Laboratory data

composition, source, thermal conductivity [W/(cm K)]
"LiF (isotopically enriched 7Li, 11 K)", experimental, 170
"Be3Al2Si6O18 (P6/mcc, beryl, green natural crystal, in the basal plane, 577.2 K)", experimental, 0.043
Mo (1000 K), experimental, 1.1
"Ni (Fm-3m, fcc, 298 K)", experimental, 0.9
"Be3Al2Si6O18 (P6/mcc, beryl, green natural crystal, in the basal plane, 756.2 K)", experimental, 0.055
"C (Fd-3m, diamond, type IIa, unirradiated, 450 K)", experimental, 12
"ZnO (P63mc, wurtzite, along a)", experimental, 0.59
Si (cubic), experimental, 1.5
"Se (in the basal plane, 273.2 K)", experimental, 0.014
"C (Fd-3m, diamond, Type IIb, electrically conducting, 91 K)", experimental, 63
Ta (2500 K), experimental, 0.61
"Ca0.19Ba0.81TiO3 (specimen density 5.28 g/cm3, 314.2 K)", experimental, 0.033
AlSb (210 K), experimental, 0.9
"As (polycrystal, gray, provisional value, 298.2 K)", experimental, 0.5
"BeO (ceramic, 3-7% porosity, 2073 K)", experimental, 0.15
"Au (purity at least 99.9%, 8 K)", experimental, 28